{"formula": "NaMgF3", "source": "experimental", "melting point [°C]": 1020}